Measured properties

Experiment gives KMgCl3(H2O)6 (Pban, at 589 nm, carnallite, greatest principal value) a refractive index of 1.494.
Experiments find that TlClO4 (at 589 nm, least principal value) has a refractive index of 1.6427.
Experiment gives Tl3AsS4 (at 633 nm, along c) a refractive index of 2.83.
Experiment gives Al2(SO4)3(H2O)15 (at 589 nm, greatest principal value) a refractive index of 1.47.
Experiment gives Ca2.03Al1.80Fe1.13Mn0.02Si3.03O12(OH) (at 589 nm, epidote, natural, least principal value) a refractive index of 1.74.
Experiments find that Cu3(CO3)2(OH)2 (at 589 nm, azurite, greatest principal value) has a refractive index of 1.838.
Experiments find that BaTiGe3O9 (at 589 nm, hexagonal, benitoite-like superstructure, quenched, in the basal plane, 298 K) has a refractive index of 1.838.
Experiments find that KH2AsO4 (at 656.3 nm, along c, 298 K) has a refractive index of 1.5146.
Experiment gives SiO2 (amorphous, film, representative value for 1-8 um) a refractive index of 1.44.
Experiment gives Na4B10O17(H2O)7 (at 589 nm, nasinite, middle principal value) a refractive index of 1.512.
Experiments find that H2O (at 589 nm, ice, along c, 273 K) has a refractive index of 1.311.
Experiment gives Si (infrared, rounded) a refractive index of 3.4.
Experiments find that SiO2 (amorphous, at 1500 nm, fused quartz, 297 K) has a refractive index of 1.4447.
Experiment gives Nd2(SO4)3(H2O)8 (C2/c, at 589 nm, greatest principal value) a refractive index of 1.562.
Experiments find that (H3O)2(UO2)2(PO4)2(H2O)6 (P4/nmm, at 589 nm, chernikovite, synthetic, in the basal plane) has a refractive index of 1.579.
Experiments find that GaAs (wavelengths above 5 um) has a refractive index of 3.3.